Ti0.9508Mo0.0492 (bcc, impurity diffusion, for Zr, 1473 K) was studied experimentally, and its diffusion coefficient equals 1.13e-08 cm²/s. Cu2S (for Ag, 496 K) was studied experimentally, and its diffusion coefficient equals 3.1e-06 cm²/s. KBr (diffusing as H2 molecules, for H, 953 K) was studied experimentally, and its diffusion coefficient equals 0.00023 cm²/s. Ag (for O, 973 K) was studied experimentally, and its diffusion coefficient equals 2e-05 cm²/s.